Measured properties

| formula | thermal conductivity [W/(m K)], lab-measured |
|---|---|
| CaCO3 (ceramic, calcite, 298 K) | 4.5 |
| Cd (hexagonal, 298 K) | 96.8 |